Values from experiment

BaCl2 was studied experimentally, and its density equals 3.85 g/cm³.